Experiments find that Pr2Ba4Cu7O14.28 (polycrystal, zero resistance, vacuum-reduced and quenched) has a superconducting temperature of 22 K.
Experiment gives Na2RbC60 (simple cubic) a superconducting temperature of 3.5 K.
Experiments find that Ta0.335Nb0.335Hf0.11Zr0.11Ti0.11 (bcc, approximate value, ambient pressure) has a superconducting temperature of 8 K.
Experiments find that Re0.7W0.3 (χ-phase) has a superconducting temperature of 8.6 K.
Experiment gives SrTiO3 (oxygen-deficient, n-type) a superconducting temperature of 0.4 K.
Experiment gives Ba2CuO2(CO3) (film, zero resistance, sputtered film on SrTiO3) a superconducting temperature of 4.2 K.
Experiments find that V3Re (Pm-3n, A15) has a superconducting temperature of 8.4 K.
Experiments find that La1.7Sm0.1Sr0.2CuO4 (onset, nominal oxygen content) has a superconducting temperature of 32 K.